Laboratory data

In the laboratory, CaZrO3 (ceramic, commercial dielectric ceramic grade, microwave, about 4 GHz) shows a static permittivity of 31.
In the laboratory, NaCl (rock salt) shows a static permittivity of 6.29.
In the laboratory, ZnTiO3 (ceramic, at microwave frequency) shows a static permittivity of 21.
In the laboratory, ZnS (300 K) shows a static permittivity of 8.9.
In the laboratory, Si3N4 (hexagonal) shows a static permittivity of 8.4.
In the laboratory, LiF (at 10 GHz, 293 to 298 K) shows a static permittivity of 9.1.
According to lab measurements, NH4H2PO4 (tetragonal -42m, along c, 298 K) has a static permittivity of 15.4.
In the laboratory, ZnO (from infrared, 298 K) shows a static permittivity of 8.15.